The bandgap of Sr₂SnSe₃F₂ is approximately 2.24 eV.

PrSF is a semiconductor whose bandgap is about 2.6 eV.